Measured properties

compound & method & unit cell \\
\hline
NaCa2Mg4FeAl2Si6O22(OH)2 (magnesio-hastingsite, 298 K) & experiment & a = 9.84 Å, b = 17.97 Å, c = 5.3 Å \\